composition & method & work function [eV] \\
\hline
Mo & experiment & 4.24 \\